Values from experiment

Br2 (solid) | lab-measured | heat of fusion 10.8 kJ/mol
InSb | lab-measured | heat of fusion 47.6 kJ/mol
Tl2S (trigonal) | lab-measured | heat of fusion 12.55 kJ/mol
CaB2O4 | lab-measured | heat of fusion 74.06 kJ/mol
ReF7 | lab-measured | heat of fusion 7.5 kJ/mol
SbBr3 | lab-measured | heat of fusion 15 kJ/mol
SnI4 | lab-measured | heat of fusion 19.25 kJ/mol
Tm (hexagonal) | lab-measured | heat of fusion 16.84 kJ/mol